Laboratory data

formula, source, transition pressure [GPa]
"Er (R-3m, hR9-Sm, to hP4-La type, 298 K)", experimental, 24
"C (film, 12-layer graphene, to h-diamane (sp3), exfoliated 12-layer film, on compression, 298 K)", experimental, 19.4
"ZnTe (first of three listed transitions, 298 K)", experimental, 6.6
"Ga (Ga-II (oC104), to Ga-V (hR18); upper stability limit of Ga-II, 298 K)", experimental, 10.5
"DySb (Fm-3m, NaCl type, to CsCl type, 298 K)", experimental, 22
"TmSe0.32Te0.68 (semiconducting, to metallic state, continuous valence transition)", experimental, 1.5
"P (R-3m, rhombohedral (A7 type), to simple cubic, 298 K)", experimental, 10
"TlNO3 (II, to phase III, 398.5 K)", experimental, 0.785
"Ho2O3 (Ia-3, C-type, to B-type monoclinic, on compression)", experimental, 9.5
"AlN (P63mc, wurtzite, to rocksalt, 1400 to 1600 K)", experimental, 16.5
"H2O (amorphous, low-density amorphous ice, to high-density amorphous ice, 77 K)", experimental, 0.6
"BaTe (Fm-3m, NaCl type, to CsCl type)", experimental, 4.8